Reported measurements

## Ca(Al2Si4O12)(H2O)4 (laumontite)
Measured results
density: 2.3 g/cm³